Measured properties

composition & method & formation enthalpy [kJ/mol] \\
\hline
ThO2 (cubic) & experiment & -1227 \\
AlAs (cubic, 298 K) & experiment & -116.3 \\
LaH2.76 & experiment & -231.5 \\
ReCl3 (hexagonal, 298 K) & experiment & -263.6 \\
Zn(NO3)2(H2O)6 (298 K) & experiment & -2306 \\
Pb3O2(SO4) (298 K) & experiment & -1373.1 \\
FePO4(H2O)2 (strengite, 298 K) & experiment & -1888.2 \\
Sb2S3 (298 K) & experiment & -138.4 \\